Researchers measured Si (long-wavelength limit, along [100]) and found that its transverse speed of sound is 5.87 km/s.
When CsPbCl3 (Pm-3m, cubic perovskite, isotropic Hill average from single-crystal constants, 323 K) is measured, the transverse speed of sound is 1.166 km/s.
Researchers measured CsI (Pm-3m, CsCl type, Hill average from single-crystal constants, 286 K) and found that its transverse speed of sound is 1.276 km/s.
When MnF2 (in the basal plane, 300 K) is measured, the transverse speed of sound is 2.8 km/s.
Researchers measured Rh and found that its transverse speed of sound is 3.64 km/s.
Researchers measured Mg1.6Fe0.4SiO4 (Pnma, polycrystal, olivine structure, bulk density 3.365 g/cm3) and found that its transverse speed of sound is 4.62 km/s.
When Na2CoGeO4 (along c) is measured, the transverse speed of sound is 2.24 km/s.
When SiO2 (amorphous, film, derived from measured Rayleigh velocity) is measured, the transverse speed of sound is 3.76 km/s.
Researchers measured MgAl5.2O8.8 (Fd-3m, spinel, displacement [1-10], along [110]) and found that its transverse speed of sound is 4.473 km/s.
When Na2Al2Si3O10(H2O)2 (natrolite, displacement along [010], along [101]) is measured, the transverse speed of sound is 3.73 km/s.
Researchers measured CaMgSi2O6 (diopside, displacement along [100], along [001]) and found that its transverse speed of sound is 3.95 km/s.
Researchers measured Mn2SnO4 (Fd-3m, polycrystal, spinel) and found that its transverse speed of sound is 3.1 km/s.
Researchers measured (Fe0.17Mg0.72Ca0.11)3Al2Si3O12 (Ia-3d, garnet, displacement along [001], along [110]) and found that its transverse speed of sound is 4.9 km/s.
Researchers measured K0.75Rb0.25Cl (Fm-3m, rock salt, Hill average from single-crystal constants, 300 K) and found that its transverse speed of sound is 1.986 km/s.
Researchers measured GaAs (piezoelectrically active shear mode, 300 K) and found that its transverse speed of sound is 3.35 km/s.
When Pd (polarised along [1-10], along [110], 298 K) is measured, the transverse speed of sound is 1.42 km/s.